[experimental] As2S5 (amorphous, bridging S, three per As, for As-S): bond length = 2.3 Å
[experimental] CaNi(CN)4(H2O)5 (C1 site, for Ni-C): bond length = 1.859 Å
[experimental] K4Re2OCl10(H2O) (tetragonal, for Re-O): bond length = 1.86 Å
[experimental] Al5BO9 (mean over Al2 site AlO5 polyhedron, for Al-O, 873 K): bond length = 1.869 Å